Values from experiment

Q: What refractive index has been measured for TlBr (film, near-infrared)?
A: 2.4.

Task: give the experimental result for (NH4)2MnF5 (at 620 nm, least principal value).
Answer: refractive index 1.4